{"formula": "MoSe2 (monolayer, approximate value)", "source": "experimental", "optical gap [eV]": 1.7}
{"formula": "Ga2O3 (β, floating zone, along c)", "source": "experimental", "optical gap [eV]": 4.52}
{"formula": "GaP (near-intrinsic, 300 K)", "source": "experimental", "optical gap [eV]": 2.24}
{"formula": "Cu2ZnSnS2.72Se1.28 (film, kesterite, nominal formula, Cu-poor film, S/(S+Se) from EDS, external quantum efficiency)", "source": "experimental", "optical gap [eV]": 1.4}
{"formula": "Fe2O3 (α, onset of photo-absorption, approximate)", "source": "experimental", "optical gap [eV]": 2.1}
{"formula": "LiNbO3 (film, direct, polycrystalline, ion-beam sputtered, optical absorption)", "source": "experimental", "optical gap [eV]": 3.8}
{"formula": "In2O3 (film, direct allowed, 70 nm thick, annealed at 200 C, Tauc plot)", "source": "experimental", "optical gap [eV]": 3.68}
{"formula": "Ta2O5 (amorphous, film, Tauc-Lorentz gap, sputtered at 7.5 W/cm2, 0.3 Pa, O2 0.15, spectroscopic ellipsometry)", "source": "experimental", "optical gap [eV]": 4.07}
{"formula": "CsZnYSe3 ((001) face, orthorhombic)", "source": "experimental", "optical gap [eV]": 2.29}
{"formula": "Sn3O4 (powder, direct-allowed Tauc plot, hydrothermal flower-like microstructure of nanosheets, UV-Vis Tauc plot)", "source": "experimental", "optical gap [eV]": 2.61}
{"formula": "CdTe (F-43m, film, zincblende, direct allowed transition, optical transmission)", "source": "experimental", "optical gap [eV]": 1.51}
{"formula": "TiO2 (I41/amd, film, anatase, doped with 0.74 at% Nb, annealed at 400 °C)", "source": "experimental", "optical gap [eV]": 3.16}
{"formula": "ZnTe (film, electrodeposited, annealed, UV-Vis absorption)", "source": "experimental", "optical gap [eV]": 2.3}
{"formula": "KCl (film, threshold electron energy for onset of energy loss, coincides with optical absorption edge, electron reflection drop)", "source": "experimental", "optical gap [eV]": 7.1}
{"formula": "BaSnO3 (cubic perovskite, UV-Vis spectroscopy)", "source": "experimental", "optical gap [eV]": 2.9}
{"formula": "ZnO (film)", "source": "experimental", "optical gap [eV]": 3.29}